Experimental results

[measured] Hf (hcp, 293 K): resistivity = 35.1 μΩ cm
[measured] Pb (300 K): resistivity = 21.3 μΩ cm
[measured] Cu (approximate value, 298 K): resistivity = 1.7 μΩ cm
[measured] V (900 K): resistivity = 58.7 μΩ cm
[measured] Cu (Fm-3m, fcc): resistivity = 1.647 μΩ cm
[measured] Pt0.678Rh0.322 (20 wt% Rh, 1473 K): resistivity = 48.2 μΩ cm
[measured] Cu (given as electrical conductivity, 298 K): resistivity = 1.7 μΩ cm
[measured] Sr (350 K): resistivity = 15.7 μΩ cm
[measured] Al (around room temperature): resistivity = 2.655 μΩ cm
[measured] Zn (bulk metal, 293 K): resistivity = 5.8 μΩ cm
[measured] TiSi: resistivity = 39.3 μΩ cm
[measured] RuO2 (P42/mnm, film, rutile, CVD at 575 C on SiO2/Si): resistivity = 90 μΩ cm